| composition | density [g/cm³], lab-measured |
|---|---|
| Fe3Al2Si3O12 (almandine, printed as specific gravity) | 4.3 |